Values from experiment

By experiment, one obtains for (TeF3)2SO4 a unit cell of a = 8.76 Å, b = 8.98 Å, c = 9.95 Å. Measurements on PrBa2Cu3O7 (ceramic, oxygen content 7-δ) yield a unit cell of a = 3.91 Å, b = 3.93 Å, c = 11.64 Å. By experiment, one obtains for Nb3Os (Pm-3n, A15) a unit cell of a = 5.13 Å. By experiment, one obtains for Ca14AlSb11 (tetragonal) a unit cell of a = 16.67 Å. By experiment, one obtains for PbZrO3 (orthorhombic) a unit cell of a = 5.88 Å, b = 11.75 Å, c = 8.21 Å. By experiment, one obtains for TmFe6.1Ga5.9 (I4/mmm, ThMn12 type) a unit cell of a = 8.6 Å, c = 5.07 Å. Measurements on Hf (Im-3m, β (bcc, W type), phase stable above 2268 K) yield a unit cell of a = 3.61 Å. By experiment, one obtains for KMgV5O14(H2O)8 (hummerite) a unit cell of a = 10.81 Å, b = 11.01 Å, c = 8.85 Å. By experiment, one obtains for Cu1.85Se (film, (111)-oriented film deposited at 500 °C) a unit cell of a = 5.74 Å. By experiment, one obtains for TlBa2Ca2Cu3O9 (P4/mmm) a unit cell of a = 3.85 Å, c = 15.9 Å. Measurements on Re0.6Fe2.4B (P42/n, Ti3P type) yield a unit cell of a = 8.68 Å, c = 4.33 Å. Measurements on Cu9S5 (digenite, cubic subcell edge, superstructure cell is 5a or 6a, quenched from above 350 C) yield a unit cell of a = 5.54 Å. By experiment, one obtains for Tl (hex) a unit cell of a = 3.46 Å. Measurements on Sr2Ni(NO2)6 (Fm-3m, K2PtCl6 type (J1_1)) yield a unit cell of a = 10.56 Å. By experiment, one obtains for BaCeOF3 (fluorite type) a unit cell of a = 6.12 Å. By experiment, one obtains for CuSO4(H2O)5 (chalcanthite) a unit cell of a = 6.12 Å, b = 10.7 Å, c = 5.96 Å. By experiment, one obtains for Sr (Fm-3m, ccp, 298 K) a unit cell of a = 6.08 Å. Measurements on Cu2FeSn (Fm-3m, L21 (Cu2AlMn type), high-temperature form) yield a unit cell of a = 5.93 Å. Measurements on NH4UF6 (orthorhombic) yield a unit cell of a = 5.83 Å, b = 11.89 Å, c = 8.03 Å. By experiment, one obtains for LiAlTiO4 (spinel) a unit cell of a = 8.3 Å. Measurements on CrTe (P63/mmc, B8_1) yield a unit cell of a = 4 Å, c = 6.24 Å. Measurements on V8C7 (ordered cubic, basic B1 subcell of ordered phase, at transition, 1413 K) yield a unit cell of a = 4.2 Å. By experiment, one obtains for ZrO2 (tetragonal, cell with Z = 4) a unit cell of a = 5.07 Å, c = 5.16 Å. Measurements on Pt0.97S2 (P-3m1, trigonal) yield a unit cell of a = 3.54 Å, c = 5.04 Å.